Reported measurements

[experimental] Zn (P63/mmc, hcp, 293 to 673 K): volume thermal expansion coefficient = 89 10⁻⁶/K
[experimental] Mg2SiO4 (Pnma, polycrystal, forsterite, 298 K): volume thermal expansion coefficient = 24 10⁻⁶/K